compound & method & formation enthalpy [kJ/mol] \\
\hline
AlBr3 (monoclinic, 298 K) & experiment & -511 \\